Some typical values of the band gap are 0 eV for Zr3Tl and 1.93 eV for TlGaSe2.